- AgCl (enthalpy term of free energy 1.44 eV - 9.4 kT, for Ag): Frenkel pair formation energy (measured) 1.4 eV
- UO2 (tabulated as formation free energy, for O): Frenkel pair formation energy (measured) 3 eV